[experimental] Y3Al5O12 (Ia-3d, garnet, given as specific gravity): density = 4.55 g/cm³
[experimental] B4C: density = 2.5 g/cm³
[experimental] Yb2Si2O7 (keiviite, monoclinic, thortveitite group): density = 6.15 g/cm³
[experimental] MgSO4(H2O)7 (epsomite, specific gravity of mineral): density = 1.7 g/cm³
[experimental] Mg6Al2(OH)16CO3(H2O)4 (manasseite, calculated from X-ray cell): density = 2 g/cm³
[experimental] Cr2N (hexagonal, theoretical (fully dense) density): density = 6.51 g/cm³
[experimental] Mn2SiO4: density = 4.11 g/cm³
[experimental] TaN (ε, hexagonal B35): density = 14.3 g/cm³
[experimental] Bi0.8Tb0.2FeO3 (ceramic, X-ray density, nominal composition, minor impurity phases present): density = 8.46 g/cm³
[experimental] Pt (fcc, 293 K): density = 21.45 g/cm³
[experimental] Si2Te3 (P31c, hexagonal): density = 4.5 g/cm³
[experimental] Mg7Si2H6O14 (phase A): density = 2.95 g/cm³